{"formula": "K2CrOCl5 (from Curie-Weiss fit, for Cr)", "source": "measured", "effective paramagnetic moment [μB]": 1.92}
{"formula": "Bi4Ti2.98Mn0.02O12 (layered perovskite, from susceptibility at this temperature; oxygen content nominal, for Mn, 298 K)", "source": "measured", "effective paramagnetic moment [μB]": 5.72}
{"formula": "K2RuBr6 (approximate, for Ru, 298 K)", "source": "measured", "effective paramagnetic moment [μB]": 2.8}
{"formula": "Pr2(SO4)3 (for Pr)", "source": "measured", "effective paramagnetic moment [μB]": 3.62}
{"formula": "Ce3Si (for Ce)", "source": "measured", "effective paramagnetic moment [μB]": 2.58}
{"formula": "MnO2 (from room-temperature susceptibility, not a Curie-Weiss fit, for Mn, 298 K)", "source": "measured", "effective paramagnetic moment [μB]": 3.8}
{"formula": "ErCo4B (free-ion rare-earth contribution subtracted, for Co)", "source": "measured", "effective paramagnetic moment [μB]": 2.42}
{"formula": "DyBa2Cu3O6.8 (ceramic, for Dy)", "source": "measured", "effective paramagnetic moment [μB]": 10.4}
{"formula": "HoPd3S4 (Pm-3n, NaPt3O4 type, for Ho)", "source": "measured", "effective paramagnetic moment [μB]": 10.44}
{"formula": "U0.9Th0.1Al2 (Curie-Weiss fit above 60 K, for U)", "source": "measured", "effective paramagnetic moment [μB]": 2.8}
{"formula": "U3Bi4 (I-43d, Th3P4 type, for U)", "source": "measured", "effective paramagnetic moment [μB]": 3.14}
{"formula": "MnSO4(H2O)1 (szmikite, for Mn)", "source": "measured", "effective paramagnetic moment [μB]": 5.74}